Task: give the experimental result for GaP (for Ga, 1273 to 1463 K).
Answer: activation energy of diffusion 4.5 eV

Task: give the experimental result for Ag (mono-vacancy contribution, from analysis of several experimental data sets, for Ag).
Answer: activation energy of diffusion 1.82 eV

Task: give the experimental result for Cd0.74Mn0.26Te (Te2-saturated vapour, for Cd, 723 to 1073 K).
Answer: activation energy of diffusion 2.16 eV

Task: give the experimental result for Cu (fcc, self-diffusion, for Cu).
Answer: activation energy of diffusion 2.07 eV

Task: give the experimental result for NaCl (for Ag, 849 to 999 K).
Answer: activation energy of diffusion 2 eV

Task: give the experimental result for TiC0.67 (below anomalous change at 2080 C, for C, 2018 to 2353 K).
Answer: activation energy of diffusion 2.1509 eV

Task: give the experimental result for Zr0.84Ca0.16O1.84 (Fm-3m, fluorite, for Ca, 1973 to 2423 K).
Answer: activation energy of diffusion 4.3451 eV

Q: What activation energy of diffusion has been measured for Fe (Im-3m, bcc, lattice diffusion, trap-free, for H, 233 to 353 K)?
A: 0.05897 eV.

Q: What activation energy of diffusion has been measured for Fe (α (bcc), self-diffusion, for Fe)?
A: 2.5 eV.

Task: give the experimental result for KCl (saturation value, fully associated complexes, for Cd, 623 to 773 K).
Answer: activation energy of diffusion 0.54 eV

Q: What activation energy of diffusion has been measured for LiNaSO4 (bcc, for Ag)?
A: 0.59 eV.

Task: give the experimental result for Si (interstitial oxygen, normal diffusion; combined internal friction, stress-induced dichroism and diffused profiles, for O).
Answer: activation energy of diffusion 2.53 eV

Q: What activation energy of diffusion has been measured for Ni (self-diffusion, for Ni)?
A: 3 eV.

Q: What activation energy of diffusion has been measured for CdTe (for Cu, 563 to 623 K)?
A: 0.64 eV.

Task: give the experimental result for ZrSiO4 (I41/amd, zircon, for Hf, in the basal plane, 1673 to 1923 K).
Answer: activation energy of diffusion 8.4531 eV

Task: give the experimental result for MgO (probably extrinsic region, for Mg).
Answer: activation energy of diffusion 3.4 eV

Task: give the experimental result for Pd80Si20 (amorphous, for Li).
Answer: activation energy of diffusion 2.8 eV

Task: give the experimental result for InP (for Au).
Answer: activation energy of diffusion 0.48 eV

Q: What activation energy of diffusion has been measured for Si (low Ge content, unstrained, for Ge)?
A: 5.3325 eV.

Task: give the experimental result for Fe (fcc, for Ni).
Answer: activation energy of diffusion 2.862 eV

Task: give the experimental result for Si (interstitial diffusion, intrinsic Si, for Mn, 287 to 363 K).
Answer: activation energy of diffusion 0.72 eV

Q: What activation energy of diffusion has been measured for Ag (for Ag)?
A: 1.9948 eV.

Task: give the experimental result for Nb (bcc, for C).
Answer: activation energy of diffusion 1.4 eV

Task: give the experimental result for Pd33.3Zr66.7 (amorphous, for H).
Answer: activation energy of diffusion 0.25 eV

Task: give the experimental result for (ZrO2)0.931(Y2O3)0.069 (ceramic, cubic, bulk diffusion in nanocrystalline pellet, 96% dense, for O).
Answer: activation energy of diffusion 1.11 eV

Task: give the experimental result for AgCl (for Ag).
Answer: activation energy of diffusion 0.99738 eV

Task: give the experimental result for Si (amorphous, film, hydrogenated a-Si:H with 1% hydrogen, deposited above 500 °C, for H).
Answer: activation energy of diffusion 2.1 eV

Q: What activation energy of diffusion has been measured for ZnO (atomic deuterium, plasma-exposed bulk ZnO, for D)?
A: 0.17 eV.

Q: What activation energy of diffusion has been measured for GaAs (fast component, fitted to bulk portion of profile, for Ag, 873 to 1273 K)?
A: 0.33 eV.

Task: give the experimental result for Bi2Te3 (for Ag, along c).
Answer: activation energy of diffusion 1.17 eV

Task: give the experimental result for Bi2Te3 (room temperature to near melting point, for Cu, in the basal plane).
Answer: activation energy of diffusion 0.21 eV

Task: give the experimental result for ZnSe (for Ag, 673 to 1073 K).
Answer: activation energy of diffusion 1.18 eV